Q: What unit cell has been measured for BaAl2Si6O16(H2O)5 (Ba analog of brewsterite, natural, New York, minor Sr)?
A: a = 6.78 Å, b = 17.599 Å, c = 7.733 Å.

Task: give the experimental result for Li5SiN3 (cubic).
Answer: unit cell a = 4.724 Å

Q: What unit cell has been measured for NaO2 (Fm-3m, NaCl type)?
A: a = 5.49 Å.

Q: What unit cell has been measured for BaMoO4 (I41/a, H0_4 type)?
A: a = 5.57 Å, c = 12.79 Å.